Experimental results

- CePd2Si2 (I4/mmm, ThCr2Si2 type): Néel temperature (measured) 8.5 K
- MnCO3 (rhodochrosite, canted antiferromagnet, synthetic crystal): Néel temperature (measured) 32 K
- UP0.67Se0.33: Néel temperature (measured) 87 K
- CeAs: Néel temperature (measured) 8 K
- Cr (Im-3m, bcc, incommensurate): Néel temperature (measured) 312.7 K
- CaCrO3 (Pnma, orthorhombic perovskite, approximate): Néel temperature (measured) 90 K
- Dy4Sb3 (I-43d, anti-Th3P4 type, ferromagnetic below 21 K): Néel temperature (measured) 67 K
- EuSe (Fm-3m, NaCl type, metamagnetic): Néel temperature (measured) 4.6 K
- FeO (face-centered cubic): Néel temperature (measured) 188 K
- YbAl0.93Fe0.07B4 (α): Néel temperature (measured) 7.5 K
- HoCoO3: Néel temperature (measured) 2.4 K
- CeB6 (Pm-3m, CaB6 type): Néel temperature (measured) 2.4 K